Measured properties

In the laboratory, Ce (3d5/2, for Ce) shows a core-level binding energy of 882 eV.
According to lab measurements, BaF2 (4d5/2, for Ba) has a core-level binding energy of 94.1 eV.
In the laboratory, Ag (polycrystal, 3d5/2, relative to Fermi level, for Ag) shows a core-level binding energy of 368.3 eV.
In the laboratory, Ga (3p1/2, for Ga) shows a core-level binding energy of 103.5 eV.
In the laboratory, Mo (L1 (2s), for Mo) shows a core-level binding energy of 2865.5 eV.
In the laboratory, TiO1.984N0.016 (film, N 1s, substitutional N (Ti-N), sputtered film, for N) shows a core-level binding energy of 396 eV.
According to lab measurements, SnS2 (2p3/2, for S) has a core-level binding energy of 161.45 eV.
According to lab measurements, Pr (4d3/2, for Pr) has a core-level binding energy of 118 eV.
According to lab measurements, NaAlO2 (2p, for Al) has a core-level binding energy of 72.9 eV.
According to lab measurements, Sn (Sn 3d5/2, for Sn) has a core-level binding energy of 484.6 eV.
According to lab measurements, Mo (L2 (2p1/2), for Mo) has a core-level binding energy of 2625.1 eV.
According to lab measurements, SiC (P63mc, film, 1e+17 carriers per cm³, 6H, C 1s, at interface under thin Au film, n-type, referenced to Au 4f7/2 at 84.0 eV, for C) has a core-level binding energy of 282.94 eV.